Values from experiment

Experiment gives TiO2 (for O, 1073 to 1373 K) an activation energy of diffusion of 234.5 kJ/mol.
Experiment gives Th (Fm-3m, α, fcc, for Th) an activation energy of diffusion of 327 kJ/mol.
Experiments find that Ag0.945Ge0.055 (for Ag, 973 to 1048 K) has an activation energy of diffusion of 185 kJ/mol.
Experiment gives Zr (Im-3m, polycrystal, β, for U, 1223 to 1573 K) an activation energy of diffusion of 111.4 kJ/mol.
Experiment gives Li (polycrystal, for Ga, 389 to 447 K) an activation energy of diffusion of 54.05 kJ/mol.
Experiments find that Fe (Im-3m, α (bcc), for H) has an activation energy of diffusion of 6.86 kJ/mol.
Experiment gives NaCl (Fm-3m, halite, for Cl) an activation energy of diffusion of 201 kJ/mol.
Experiments find that Fe (α, for C) has an activation energy of diffusion of 75.8 kJ/mol.
Experiments find that UO2 (representative literature value, for O) has an activation energy of diffusion of 123 kJ/mol.
Experiments find that Ni55.3Al44.7 (Pm-3m, B2, for In) has an activation energy of diffusion of 311 kJ/mol.
Experiment gives Pr (for Co, 880 to 1040 K) an activation energy of diffusion of 68.7 kJ/mol.
Experiments find that NaCl (Fm-3m, sodium chloride, representative literature value, for Na) has an activation energy of diffusion of 190 kJ/mol.
Experiments find that Zr (α, for H, 518 to 909 K) has an activation energy of diffusion of 49.3 kJ/mol.
Experiment gives Fe (Fm-3m, γ, fcc, for Fe) an activation energy of diffusion of 283.9 kJ/mol.
Experiments find that Ni0.698Co0.302 (57Co tracer, for Co, 853 to 1253 K) has an activation energy of diffusion of 271.7 kJ/mol.
Experiments find that Nb (for Zr, 1172 to 2273 K) has an activation energy of diffusion of 376.8 kJ/mol.
Experiments find that Cu0.55Zn0.45 (β-brass, below 1100 K, for Cu) has an activation energy of diffusion of 104 kJ/mol.
Experiments find that Fe (Im-3m, α, for C) has an activation energy of diffusion of 84 kJ/mol.
Experiments find that Ni (for Cu, 1080 to 1613 K) has an activation energy of diffusion of 255 kJ/mol.
Experiment gives Ca5(PO4)3F (apatite, 3He implanted, natural Durango apatite, for He) an activation energy of diffusion of 117 kJ/mol.
Experiment gives Co0.89Ni0.11 (polycrystal, ferromagnetic region, for Ni, 1137 to 1321 K) an activation energy of diffusion of 274.7 kJ/mol.
Experiment gives Ag (for Ag) an activation energy of diffusion of 185.3 kJ/mol.
Experiment gives Ni (volume interdiffusion in Ni-Al solid solution, for Al) an activation energy of diffusion of 272 kJ/mol.
Experiment gives Be (hexagonal, for Be, in the basal plane, 836 to 1342 K) an activation energy of diffusion of 157.4 kJ/mol.
Experiment gives Mg2SiO4 (Pnma, forsterite, 18O tracer, for O, 1745 to 2007 K) an activation energy of diffusion of 416 kJ/mol.
Experiment gives Cu0.9Zn0.1 (α, chemical interdiffusion coefficient, for Zn) an activation energy of diffusion of 165.4 kJ/mol.
Experiments find that Au (self-diffusion, vacancy mechanism, for Au) has an activation energy of diffusion of 184 kJ/mol.
Experiments find that Tl (P63/mmc, hcp, for Tl, in the basal plane) has an activation energy of diffusion of 95.5 kJ/mol.
Experiments find that Ni0.92W0.08 (chemical interdiffusion, for W, 1273 to 1589 K) has an activation energy of diffusion of 305.6 kJ/mol.
Experiments find that Co0.76Ti0.24 (polycrystal, Co3Ti, for Co, 1074 to 1323 K) has an activation energy of diffusion of 174 kJ/mol.
Experiment gives Ti (Im-3m, β (bcc), for N) an activation energy of diffusion of 141.4 kJ/mol.
Experiment gives Fe (α, paramagnetic region, for Fe) an activation energy of diffusion of 239 kJ/mol.